- ZrF4 (monoclinic, 298 K): standard entropy (experimental) 105 J/(mol K)
- AgCl (298 K): standard entropy (experimental) 96.3 J/(mol K)
- Fe(OH)2 (hexagonal, 298 K): standard entropy (experimental) 87.9 J/(mol K)
- LiCl (cubic): standard entropy (experimental) 59 J/(mol K)
- Li (Im-3m, Na type (bcc), 298 K): standard entropy (experimental) 29.1 J/(mol K)
- GaI3 (298 K): standard entropy (experimental) 203.76 J/(mol K)
- PtS2 (P-3m1, 298 K): standard entropy (experimental) 74.6 J/(mol K)
- RbClO3 (298 K): standard entropy (experimental) 151.9 J/(mol K)
- RbF (cubic, 298 K): standard entropy (experimental) 75 J/(mol K)
- Ca3(PO4)2 (monoclinic): standard entropy (experimental) 241 J/(mol K)
- NbCl4 (298 K): standard entropy (experimental) 184.1 J/(mol K)
- KAlSi3O8 (microcline, 298 K): standard entropy (experimental) 220 J/(mol K)
- C (P63/mmc, graphite, 298.15 K): standard entropy (experimental) 5.74 J/(mol K)
- Ba2SiO4 (298 K): standard entropy (experimental) 176.1 J/(mol K)
- Pb(IO3)2 (298 K): standard entropy (experimental) 313 J/(mol K)
- AsS (P21/c, α, realgar, 298.15 K): standard entropy (experimental) 62.9 J/(mol K)